By experiment, one obtains for Mo (99.9% purity) a density of 10 g/cm³.